Ca2Mg5Si8O22(OH)2 (at 589 nm, tremolite, natural gem material, Lelatema, Tanzania, middle principal value) by measurement -> refractive index 1.616
SiO2 (P6222, at 589 nm, high (β) quartz, mean index, high-temperature form) by measurement -> refractive index 1.54
SiO2 (amorphous, film, at 546 nm, thermal oxide, high-pressure steam) by measurement -> refractive index 1.48
Tl2Cu(SeO4)2(H2O)6 (at 486 nm, monoclinic, greatest principal value) by measurement -> refractive index 1.6867
MgCr2O4 (Fd-3m, at 589 nm, spinel) by measurement -> refractive index 1.9
S (at 589 nm, orthorhombic sulfur, greatest principal value) by measurement -> refractive index 2.245
Al2(SO4)3(H2O)18 (at 589 nm, alunogen, middle principal value) by measurement -> refractive index 1.47
Na0.8Ca0.2Al1.2Si2.8O8 (at 589 nm, oligoclase, greatest principal value) by measurement -> refractive index 1.546
CuAl(SO4)2Cl(H2O)14 (P-1, at 589 nm, aubertite, greatest principal value) by measurement -> refractive index 1.495
TiO2 (P42/mnm, at 589 nm, rutile, single value) by measurement -> refractive index 2.75
RbCr(SO4)2(H2O)12 (at 656 nm, alum, relative to air, 285 to 290 K) by measurement -> refractive index 1.4787
GaAs (at 3000 nm) by measurement -> refractive index 3.3157
CeO2 (film, typical average for coatings) by measurement -> refractive index 2.2
Cu (powder, at 589 nm) by measurement -> refractive index 0.6366
GaP (film, visible) by measurement -> refractive index 3.65
BaF2 (at 589 nm, 298 K) by measurement -> refractive index 1.475
ZnS (film, at 550 nm, coating material, approximate wavelength (visible)) by measurement -> refractive index 2.35
C (Fd-3m, at 300 nm, diamond, read from a plotted curve) by measurement -> refractive index 2.55
K2ZrSi2O7 (at 589 nm, greatest principal value) by measurement -> refractive index 1.715
Zn2SiO4 (at 589 nm, willemite, greatest principal value) by measurement -> refractive index 1.719
Be3Al2Si6O18 (at 589 nm, beryl, natural emerald, Borur, Colombia, along c) by measurement -> refractive index 1.569
LiGaO2 (at 620 nm, middle principal value) by measurement -> refractive index 1.7589
K3Li2Nb5O15 (at 532 nm, tetragonal tungsten bronze, in the basal plane) by measurement -> refractive index 2.326
MnSeO3(H2O)2 (P21/c, at 589 nm, monoclinic, greatest principal value) by measurement -> refractive index 1.72